Q: What magnetic anisotropy constant has been measured for Fe0.65Co0.35 (Im-3m, bcc (A2), K1, approximate)?
A: 0.02 MJ/m³.

Q: What magnetic anisotropy constant has been measured for Tm3Fe5O12 (Ia-3d, garnet, K1, 77 K)?
A: -0.003 MJ/m³.

Task: give the experimental result for Mn1.02Fe1.98O4 (88 K).
Answer: magnetic anisotropy constant -0.02 MJ/m³

Q: What magnetic anisotropy constant has been measured for YCo5?
A: 6.5 MJ/m³.